Values from experiment

Experiments find that Ca5(PO4)3F (P63/m, apatite) has a melting point of 1644 °C.
Experiments find that NH4HF2 (orthorhombic) has a melting point of 125.6 °C.
Experiments find that Be3N2 has a melting point of 2200 °C.
Experiment gives TlAlCl4 a melting point of 297 °C.
Experiments find that Th has a melting point of 1725 °C.
Experiments find that Ba3NdCl9 (incongruent) has a melting point of 736 °C.
Experiment gives InCl3(H2O)3 a melting point of 56 °C.
Experiments find that XeF4 (P21/c, approximate) has a melting point of 114 °C.
Experiments find that Zr (powder, commercial powder, 99% pure) has a melting point of 1860 °C.
Experiment gives Na3VO4 a melting point of 1200 °C.
Experiment gives Mg12La (incongruent, peritectic decomposition) a melting point of 640 °C.
Experiment gives Ir a melting point of 2466 °C.
Experiment gives Ag3In5Se9 a melting point of 825 °C.
Experiments find that TlCl3 (melts with loss of chlorine) has a melting point of 155 °C.
Experiments find that MnO (cubic) has a melting point of 1842 °C.
Experiments find that Pb2Bi6Se2Te9 (incongruent) has a melting point of 610 °C.
Experiments find that Nb0.99Zr0.01 has a melting point of 2399 °C.
Experiment gives Zn3Ag a melting point of 635 °C.
Experiment gives LaCrO3 a melting point of 2450 °C.
Experiment gives Nb5Si3 a melting point of 2520 °C.
Experiments find that H2SiF6(H2O)2 has a melting point of 19 °C.
Experiment gives SiCl4 a melting point of -70.3 °C.
Experiment gives LaCo5 (incongruent, peritectic temperature) a melting point of 1090 °C.
Experiment gives ZnFe2O4 (Fd-3m, spinel) a melting point of 1720 °C.